With a gap of approximately 2.7 eV, ZnSe is a semiconductor.

The conduction band of CuIn3Se5 lies about 1.21 eV above its valence band.